## SnI4 (effective value at Sn site, from 119Sn recoil-free fraction, for Sn)
Measured results
Debye temperature: 166 K

## C6Li (stage 1, calorimetric)
Measured results
Debye temperature: 590 K

## Al (T = 0 limit, fixed volume, electronic part subtracted, calorimetric, 0 K)
Measured results
Debye temperature: 428 K

## ReO3 (cubic, from Hill average of single-crystal elastic constants, elastic, 354 K)
Measured results
Debye temperature: 607 K

## Rb (from data between half the Debye temperature and the Debye temperature, calorimetric)
Measured results
Debye temperature: 63 K

## (Mo0.6Ru0.4)80P20 (amorphous, metallic glass, calorimetric)
Measured results
Debye temperature: 265 K

## In (elastic)
Measured results
Debye temperature: 78 K

## KBr (Fm-3m, NaCl structure, low-temperature limit, elastic, 0 K)
Measured results
Debye temperature: 172 K

## I2 (from heat capacity at T near half the Debye temperature, calorimetric)
Measured results
Debye temperature: 105 K

## Te (calorimetric, 0 to 15 K)
Measured results
Debye temperature: 143 K

## InSb (low-temperature limit, calorimetric)
Measured results
Debye temperature: 200 K

## NaF (from measured elastic constants, elastic)
Measured results
Debye temperature: 492 K